The band gap is 1.43 eV in Ba₄SiSb₂Se₁₁, against 1.13 eV in HfSe₂.